## Na2CO3
Experimental results
melting point: 856 °C

## NH4PO2F2
Experimental results
melting point: 213 °C

## Cu0.53Ni0.47
Experimental results
melting point: 1220 °C

## HgIn2Te4
Experimental results
melting point: 708 °C

## K2Se
Experimental results
melting point: 800 °C

## KCl
Experimental results
melting point: 767 °C

## P4O6
Experimental results
melting point: 20.8 °C

## CeN (Fm-3m, rock-salt)
Experimental results
melting point: 2557 °C